Laboratory data

Researchers measured Zn (fit to specific heat at temperatures near the Debye temperature, calorimetric) and found that its Debye temperature is 240 K.
When Na (elastic) is measured, the Debye temperature is 164 K.
When Si (cubic, elastic, 0 K) is measured, the Debye temperature is 648.87 K.
Researchers measured Co (mostly from low-temperature calorimetry) and found that its Debye temperature is 445 K.
Researchers measured Fe (Im-3m, α, bcc) and found that its Debye temperature is 467 K.
When Zn52Mg32Ga16 (icosahedral quasicrystal (Bergman-type), calorimetric) is measured, the Debye temperature is 243 K.
When NaCl (Fm-3m, rock-salt, fit to heat capacity over a temperature range, not the 0 K limit, calorimetric) is measured, the Debye temperature is 281 K.
When Np (Pnma, α) is measured, the Debye temperature is 188 K.
When Cu (fit of heat capacity over whole temperature range, calorimetric) is measured, the Debye temperature is 315 K.
Researchers measured LiF and found that its Debye temperature is 670 K.
When Pt (low temperature limit) is measured, the Debye temperature is 240 K.
Researchers measured AgCl (from heat capacity near T = half theta, calorimetric) and found that its Debye temperature is 180 K.